Experimental results

Experiments find that Al (commercial purity) has a density of 2.7 g/cm³.
Experiments find that CsPbCl3 (Pm-3m, cubic perovskite, 323 K) has a density of 4.168 g/cm³.